composition & method & superconducting temperature [K] \\
\hline
C13KHg0.62 (stage 3; Hg content approximate) & experiment & 1.8 \\
Sn (bulk) & experiment & 3.72 \\
Nb3Ge (Pm-3n, A15, record high value) & experiment & 23 \\
Sr2RuO4 (highest-purity crystals) & experiment & 1.489 \\
Hg0.8W0.2Ba2CuO4.4 (1201, midpoint, as synthesised) & experiment & 37 \\
YBa2Cu3O7 (film, epitaxial film) & experiment & 90.7 \\
YBa2Cu3O7 (123) & experiment & 92 \\
Pb & experiment & 7.26 \\
Tc0.9836Ni0.0164 (hcp) & experiment & 7.28 \\
Lu5Ir4Ge10 (tP38) & experiment & 2.6 \\
Re13W12 (D8_b) & experiment & 5.2 \\
Nb3Be2 & experiment & 2.3 \\